Laboratory data

Researchers measured Ba (Im-3m, bcc, low-temperature limit) and found that its Debye temperature is 111 K.
Researchers measured Ga (low-temperature limit, calorimetric) and found that its Debye temperature is 325 K.
When LaH2.03 (calorimetric) is measured, the Debye temperature is 243 K.
When Pb (elastic) is measured, the Debye temperature is 83 K.